By experiment, one obtains for Ag (film, evaporated on cleaved Si in ultrahigh vacuum) a work function of 4.4 eV.

Measurements on Ni (average of literature values) yield a work function of 5 eV.